Laboratory data

By experiment, one obtains for CO2 (cubic, molecular centres on fcc lattice) a unit cell of a = 5.56 Å.
Measurements on Bi2Sr2Ca2Cu3O10 (orthorhombic) yield a unit cell of a = 5.42 Å, c = 37 Å.